Laboratory data

[experimental] KBr (square of refractive index, labelled sodium D line): electronic permittivity = 2.33
[experimental] KI (square of refractive index): electronic permittivity = 2.6
[experimental] C (diamond, below interband, above phonon frequencies): electronic permittivity = 5.66
[experimental] PbS (cubic): electronic permittivity = 18.96